{"formula": "TiO2 (powder, TiO2(B))", "source": "measured", "unit cell": "a = 12.186 Å, b = 3.745 Å, c = 6.53 Å"}
{"formula": "HAlSi2O6 (P6222, β-quartz type, 298 K)", "source": "measured", "unit cell": "a = 5.083 Å, c = 5.509 Å"}
{"formula": "K2TbO3 (β, hexagonal cell, symmetry listed as hexagonal (monoclinic))", "source": "measured", "unit cell": "a = 3.48 Å, c = 18.62 Å"}
{"formula": "Tl2NaBi(NO2)6 (J2_1 or related structure)", "source": "measured", "unit cell": "a = 11.01 Å"}
{"formula": "SrPuO3 (powder, monoclinic distorted perovskite)", "source": "measured", "unit cell": "a = 5.98 Å, b = 4.276 Å, c = 6.114 Å"}
{"formula": "Al0.35Ga0.65N (film, compressively strained epilayer, 27% relaxed, MBE)", "source": "measured", "unit cell": "a = 3.159 Å, c = 5.115 Å"}
{"formula": "Pb(OH)2 (hexagonal)", "source": "measured", "unit cell": "c = 14.7 Å"}
{"formula": "NaCa2Mg2(VO4)3 (Ia-3d, garnet)", "source": "measured", "unit cell": "a = 12.446 Å"}
{"formula": "LiTl (Pm-3m, β-brass type, measured at 300 K, corrected to 10 K for thermal expansion, 10 K)", "source": "measured", "unit cell": "a = 3.41 Å"}
{"formula": "K3Ir(NO2)6 (J2_1 or related structure)", "source": "measured", "unit cell": "a = 10.58 Å"}
{"formula": "SrC2 (I4/mmm, CaC2 type)", "source": "measured", "unit cell": "a = 4.12 Å, c = 6.72 Å"}
{"formula": "CsCl (Pm-3m, CsCl type)", "source": "measured", "unit cell": "a = 4.115 Å"}
{"formula": "CaAl2Si2O7(OH)2(H2O) (lawsonite, orthorhombic)", "source": "measured", "unit cell": "a = 8.787 Å, b = 5.836 Å, c = 13.123 Å"}
{"formula": "Yb5Ga2Sb6 (orthorhombic)", "source": "measured", "unit cell": "a = 7.286 Å"}
{"formula": "MnAl4", "source": "measured", "unit cell": "a = 28.41 Å, c = 12.38 Å"}
{"formula": "Cs1.1Sn0.9Bi9.3Se15 (monoclinic)", "source": "measured", "unit cell": "a = 27.287 Å, b = 4.116 Å, c = 14.004 Å"}
{"formula": "PbCuBi11S18 (pekoite)", "source": "measured", "unit cell": "a = 33.5 Å, b = 11.32 Å, c = 3.99 Å"}
{"formula": "Mn(OH)Cl (R-3m, C19 type)", "source": "measured", "unit cell": "a = 3.47 Å"}
{"formula": "Ag2GeS3 (orthorhombic)", "source": "measured", "unit cell": "a = 11.79 Å"}
{"formula": "LiH (Fm-3m, rock-salt, 7LiH isotopic composition, 513 K)", "source": "measured", "unit cell": "a = 4.122 Å"}
{"formula": "Mn3C (cementite type)", "source": "measured", "unit cell": "a = 5.08 Å, b = 6.772 Å, c = 4.53 Å"}
{"formula": "SmS (Fm-3m, rocksalt, semiconducting phase)", "source": "measured", "unit cell": "a = 5.97 Å"}
{"formula": "BaF2 (Fm-3m, powder, CaF2 type, 300 K)", "source": "measured", "unit cell": "a = 6.194 Å"}
{"formula": "LaFeO3 (orthorhombic perovskite, Pbnm setting, 298 K)", "source": "measured", "unit cell": "a = 5.556 Å, b = 5.565 Å, c = 7.862 Å"}
{"formula": "Mg3(PO4)2 (monoclinic)", "source": "measured", "unit cell": "a = 7.599 Å, b = 8.236 Å, c = 5.076 Å"}
{"formula": "CsCr(SO4)2(H2O)12 (alum)", "source": "measured", "unit cell": "a = 12.403 Å"}
{"formula": "Mn4Er6(SiO4)6(OH)2 (P63/m, apatite)", "source": "measured", "unit cell": "a = 9.28 Å, c = 6.63 Å"}
{"formula": "LiCe(SO4)2 (powder, monoclinic, unique axis c)", "source": "measured", "unit cell": "a = 13.74 Å, b = 7.076 Å, c = 6.756 Å"}
{"formula": "Pd25Ge9 (P-3)", "source": "measured", "unit cell": "a = 7.35 Å, c = 10.6 Å"}
{"formula": "K0.9Na0.1AlSi3O8 (low-temperature triclinic alkali feldspar, natural sample)", "source": "measured", "unit cell": "a = 8.577 Å, b = 12.967 Å, c = 7.223 Å"}
{"formula": "Sm (α, hR3, 298 K)", "source": "measured", "unit cell": "a = 3.629 Å, c = 26.207 Å"}
{"formula": "DyBa2Cu3O7 (average of several reports)", "source": "measured", "unit cell": "b = 3.89 Å, c = 11.6 Å"}